formula, source, bond length [Å]
"(Xe2F11)2NiF6 (axial bond, Xe(2) site, for Xe-F)", experimental, 1.8
"Tl2(Ba0.8Sr0.2)2Ca2Cu3O9.75 (I4/mmm, powder, Cu1-O1 in-plane, Tl site about 10% deficient, for Cu-O)", experimental, 1.9
"Gd (P63/mmc, hcp, shorter of two sets of 6 neighbours, for Gd-Gd)", experimental, 3.6
"Al2Si2O5(OH)4 (dickite, mean over octahedral Al(1)-O,OH, for Al-O)", experimental, 1.9
Na2S4O6 (for S-S), experimental, 2
"WSe2 (CdX2 type, for W-Se)", experimental, 2.5
"Bi4(SiO4)3 (eulytite, shortest of two Bi-O distances, for Bi-O)", experimental, 2.1
"NaSb (P21/c, LiAs type, monoclinic, longer of two chain distances, for Sb-Sb)", experimental, 2.9
"U3Si (I4/mcm, body-centered tetragonal, for U-Si)", experimental, 2.9
"IrO2 (P42/mnm, rutile, 4 O of split shell, for Ir-O)", experimental, 2
"B (tetragonal, bonds formed by interstitial B atoms, for B-B)", experimental, 1.6
MgF2 (for Mg-F), experimental, 2
"Na1.67Mg0.67Al10.33O17 (β″-alumina, Al(4)-O(1), tetrahedral site, for Al-O)", experimental, 1.8
"Pa (tetragonal, for Pa-Pa, 298 K)", experimental, 3.2
"EuCo2Si2 (I4/mmm, ThCr2Si2 type, for Co-Si)", experimental, 2.3
"Pb2UO2(TeO3)3 (P21/c, uranyl, for U-O)", experimental, 1.8
"CrK(SO4)2(H2O)12 (water 1, H2, for O-H)", experimental, 1
"BaSO4 (barite, average over the 12 M-O bonds of the polyhedron, for Ba-O)", experimental, 3
"KMgF3 (Pm-3m, perovskite, for K-F)", experimental, 2.8
"Co3BO5 (Pbam, ludwigite, for B-O)", experimental, 1.4
K2IrF6 (for Ir-F), experimental, 1.9
"TiO2 (P42/mnm, rutile, average Ti-O distance, for Ti-O)", experimental, 1.9
"PaO2 (CaF2 type, for Pa-O)", experimental, 2.4
"P4S5 (P21, terminal P=S double bond, for P-S)", experimental, 1.9